Reported measurements

compound, source, unit cell
"LaBO3 (orthorhombic, Pnma setting)", measured, "a = 5.87 Å, b = 5.11 Å, c = 8.26 Å"
"HgS (F-43m, metacinnabar)", measured, a = 5.9 Å
YBa2Cu3O7 (orthorhombic), measured, "a = 3.82 Å, b = 3.88 Å, c = 11.68 Å"
"Au51Al35Yb14 (Im-3, 1/1 approximant, Tsai-type)", measured, a = 14.5 Å